Measured properties

formula & method & electron mobility [cm²/(V s)] \\
\hline
C (monolayer, graphene, 298 K) & experiment & 250000 \\
GaSe (298 K) & experiment & 75 \\
GaN (wurtzite, 298 K) & experiment & 1300 \\
GaN (without 2DEG enhancement, 300 K) & experiment & 990 \\
GaN (film, 7.8e+15 carriers per cm³, n-type, Si-doped, Hall, 298 K) & experiment & 1070 \\
GaAs (film, 1e+14 carriers per cm³, n-type epitaxial film, MOVPE on GaAs, Hall, 77 K) & experiment & 161000 \\
SiC (P63mc, 1.6e+17 carriers per cm³, 4H, n-type, nitrogen doped, compensated, Hall, 298 K) & experiment & 332 \\
Ba7.98Ga15.56In0.35Sn30.09 (I-43m, 3e+19 carriers per cm³, type-VIII clathrate, n-type, Hall, 300 K) & experiment & 38.8 \\
ZnO (film, 5.6e+19 carriers per cm³, n-type, unimplanted, Hall, 298 K) & experiment & 1.94 \\
PbO (P4/nmm, tetragonal, Hall) & experiment & 100 \\
InN (film, MOVPE-grown epitaxial layer, 298 K) & experiment & 1200 \\
AgFeSe2 (298 K) & experiment & 300 \\
CuInTe2 (I-42d, 2.1e+17 carriers per cm³, chalcopyrite, n-type, 300 K) & experiment & 355 \\
Mg2Si0.8Sn0.2 (polycrystal, 1.7e+20 carriers per cm³, n-type, Sb-doped, Mg excess, 298 K) & experiment & 77.2 \\
GaN (film, n-type, vertical transport through film, approximate) & experiment & 950 \\
Al0.4Ga0.6As (film, approximate, undoped n-type MOCVD layer, substrate removed, 298 K) & experiment & 230 \\
InP (film, 6.7e+17 carriers per cm³, n-type epitaxial layer, not intentionally doped, Hall, 77 K) & experiment & 1770 \\
GaAs (300 K) & experiment & 9700 \\
GaAs (n-type Si-implanted layer (1e13 cm-2), annealed, top 1500 A etched off, 77 K) & experiment & 21000 \\
InSb (film, 0.7 um thick film on Si substrate) & experiment & 48000 \\
GaN (film, n-type, approximate, carrier density above 1e19 per cm3, on Al2O3) & experiment & 60 \\
HgI2 (300 K) & experiment & 100 \\
PbTe (n-type, lightly Cr-doped (x = 0.00028), highest of samples, Hall, 4.2 K) & experiment & 2000000 \\
CsSb (orthorhombic) & experiment & 500 \\
Si (few impurities, approximate, 298 K) & experiment & 1400 \\
ZnTe (F-43m, zincblende, unintentionally doped) & experiment & 340 \\
GaAs (low-field, n-type, doping 1e17 cm-3) & experiment & 4700 \\
SnO2 (film, F-doped, commercial 630 nm film) & experiment & 25.2 \\
Al0.2Ga0.8Sb (film, 5e+17 carriers per cm³, n-type, Te-doped, in the dark, Hall, 300 K) & experiment & 411 \\
In0.96Al0.04N (film, 2e+20 carriers per cm³) & experiment & 35 \\
InP (3.5e+08 carriers per cm³, Fe-doped, semi-insulating, before implantation, Hall, 300 K) & experiment & 1550 \\
ZnSe & experiment & 400 \\